## Zr (Im-3m, polycrystal, β, lower-energy term of two listed, for Ce, 1153 to 1873 K)
Lab-measured results
activation energy of diffusion: 41 kcal/mol

## SiO2 (quartz, for Na, in the basal plane)
Lab-measured results
activation energy of diffusion: 41 kcal/mol

## Cu (for Co, 1116 to 1349 K)
Lab-measured results
activation energy of diffusion: 54 kcal/mol

## TiO2 (P42/mnm, rutile, extrinsic, about 150 ppm Al2O3, for Ti, along c)
Lab-measured results
activation energy of diffusion: 61 kcal/mol

## CaAl2Si2O8 (anorthite, An96 composition, for O)
Lab-measured results
activation energy of diffusion: 26 kcal/mol

## Ti (polycrystal, β, higher-energy term of two, for V, 1173 to 1818 K)
Lab-measured results
activation energy of diffusion: 57 kcal/mol

## W (polycrystal, for U, 1973 to 2473 K)
Lab-measured results
activation energy of diffusion: 104 kcal/mol

## Th (α, for O, 1273 to 1473 K)
Lab-measured results
activation energy of diffusion: 49 kcal/mol

## Ge (for Sb)
Lab-measured results
activation energy of diffusion: 56 kcal/mol

## Fe (γ (austenite), for C)
Lab-measured results
activation energy of diffusion: 34 kcal/mol

## Pt (13.9 at% Cu alloy, for Cu, 1314 to 1674 K)
Lab-measured results
activation energy of diffusion: 56 kcal/mol

## Cu (for Sn, 1010 to 1320 K)
Lab-measured results
activation energy of diffusion: 45 kcal/mol